Experimental results

SnO2 (P42/mnm, 7e+15 carriers per cm³, rutile, in the basal plane) | lab-measured | electron mass 0.299 m_e
GaN (P63mc, wurtzite, polaron mass, 6 K) | lab-measured | electron mass 0.22 m_e